{"formula": "LiCl(H2O) (P42/nmc, tetragonal)", "source": "measured", "density [g/cm³]": 1.78}
{"formula": "IF6SbF6 (powder, cubic)", "source": "measured", "density [g/cm³]": 3.54}
{"formula": "CaSiO3 (P21, parawollastonite, 298 K)", "source": "measured", "density [g/cm³]": 2.915}
{"formula": "Fe2Si2O6 (Pbca, orthoferrosilite)", "source": "measured", "density [g/cm³]": 3.96}
{"formula": "Cu2O (approximate, rounded value)", "source": "measured", "density [g/cm³]": 6}
{"formula": "Ba(Y0.5U0.5)O3 (perovskite-type)", "source": "measured", "density [g/cm³]": 7.059}
{"formula": "Ce2(SO4)3(H2O)8 (triclinic, 290 K)", "source": "measured", "density [g/cm³]": 2.886}
{"formula": "Ni(OH)2 (β)", "source": "measured", "density [g/cm³]": 3.97}
{"formula": "CuDy3GeSe7 (hexagonal, calculated from X-ray cell)", "source": "measured", "density [g/cm³]": 7.118}
{"formula": "BaYb2F8", "source": "measured", "density [g/cm³]": 6.99}
{"formula": "CdTe (zincblende, 300 K)", "source": "measured", "density [g/cm³]": 5.86}
{"formula": "Sr2Sn (Pnma, NiSiTi type)", "source": "measured", "density [g/cm³]": 4.29}